compound & method & static permittivity \\
\hline
Ba0.8Sr0.2La4Ti4O15 (ceramic, microwave frequency) & experiment & 46.8 \\
Al2O3 (R-3c, ceramic, α (corundum), at 10 GHz, 99.9% alumina, grain size 15-45 um, 298 K) & experiment & 10.1 \\
GeO2 (in the basal plane, 298 K) & experiment & 7.44 \\
S & experiment & 4.1 \\
BaTiO3 (ceramic, poled, along poling axis, constant stress) & experiment & 1900 \\
La3Mg2TaO9 (ceramic, at 10 GHz) & experiment & 24.7 \\
Bi2S3 (Sb2S3 type, sum of infrared mode contributions, in the basal plane, 300 K) & experiment & 38 \\
ZnO (P63mc, wurtzite, approximate) & experiment & 8.15 \\
TiO2 (P42/mnm, ceramic, rutile, microwave frequency, about 93% dense) & experiment & 96 \\
SiO2 (quartz, ultrasonic frequency, along c, 298 K) & experiment & 4.68 \\
MnWO4 (ceramic, wolframite, microwave frequency) & experiment & 14.8 \\
PbSO4 (anglesite, along b) & experiment & 54.6 \\
NaCl (Fm-3m, rock salt) & experiment & 5.85 \\
CaCO3 (calcite, static (infinite wavelength), in the basal plane) & experiment & 8.49 \\
AgCN (at 1 MHz, 298 K) & experiment & 5.6 \\
PbTe (film, epitaxial layer, 300 K) & experiment & 384.5 \\
Na1.8Ag0.2WO4 (ceramic, microwave frequency) & experiment & 5.8 \\
CsH3(SeO3)2 (component eps22, at 100 kHz, 273 K) & experiment & 63 \\
SO3 (at 357 MHz, 292 K) & experiment & 3.64 \\
Ta2O5 (amorphous, film, anodic oxide capacitor dielectric, 293 K) & experiment & 27 \\
SiC & experiment & 9.75 \\
KH2PO4 (at 10 kHz, along a, 298 K) & experiment & 43.2 \\
ZnTe (cubic, 300 K) & experiment & 10.4 \\
C (diamond, 298 K) & experiment & 6 \\